Values from experiment

When Pb2CuCl2(OH)4 (P4mm, diaboleite) is measured, the unit cell is a = 5.87 Å, c = 5.494 Å. When Pb5(VO4)2(CrO4)2(H2O) (cassedanneite) is measured, the unit cell is a = 7.693 Å, b = 5.763 Å, c = 9.795 Å. When PbF2 (Fm-3m, cubic) is measured, the unit cell is a = 5.951 Å. When Na3NiF6 (cryolite type) is measured, the unit cell is a = 5.441 Å, b = 5.671 Å, c = 7.849 Å. Researchers measured UCu5 (F-43m, AuBe5 type) and found that its unit cell is a = 7.035 Å. Researchers measured MgP4O11 and found that its unit cell is a = 9.67 Å. Researchers measured CdGa2Te4 (I-4, defect chalcopyrite, 298 K) and found that its unit cell is a = 6.093 Å, c = 11.81 Å. When CuMgAl2 (δ-CuMgAl2 (oC16)) is measured, the unit cell is a = 4.01 Å, b = 9.25 Å, c = 7.15 Å.